## Ta (0-1.13 at% O, for O, 973 to 1673 K)
Measured results
activation energy of diffusion: 27 kcal/mol

## Au0.495Cd0.505 (115Cd tracer, for Cd, 713 to 823 K)
Measured results
activation energy of diffusion: 27 kcal/mol

## Ti (polycrystal, β, lower-energy term of two, for Mn, 1173 to 1873 K)
Measured results
activation energy of diffusion: 34 kcal/mol

## Mo0.2W0.8 (polycrystal, for W, 2073 to 3073 K)
Measured results
activation energy of diffusion: 119 kcal/mol